Measured properties

compound & method & pressure derivative of the bulk modulus \\
\hline
GaN (6-coordinate, high-pressure phase) & experiment & 4.6 \\
Fe2.33Si0.67O4 (Imma, spinelloid III, 298 K) & experiment & 5.2 \\
InSb & experiment & 4.6 \\
MgSiO3 (high-pressure clinoenstatite, uncertainty 2.7, 300 K) & experiment & 5.4 \\
Hg0.8Mn0.2Te (F-43m, zincblende) & experiment & 4 \\
NaCl (Fm-3m, NaCl structure, adiabatic, dB_S/dP, 298 K) & experiment & 5.3 \\
MgSiO3 (Pnma, bridgmanite) & experiment & 4.1 \\
Fe7C3 (powder, ferromagnetic, 300 K) & experiment & 6.9 \\
KCl (Fm-3m, NaCl structure, adiabatic, dB_S/dP, 298 K) & experiment & 5.3 \\
SiC (P63mc, ceramic, 6H, representative of fully dense polycrystal) & experiment & 3.1 \\
NaCl (isothermal, 298 K) & experiment & 5.8 \\
SiP2 (298 K) & experiment & 8.2 \\
LaSe & experiment & 4.7 \\
Sb & experiment & 4.3 \\
In2O3 (cubic) & experiment & 5.2 \\
CuLaO2 (R-3m, powder, delafossite, 3rd-order Birch-Murnaghan fit, 298 K) & experiment & 4.8 \\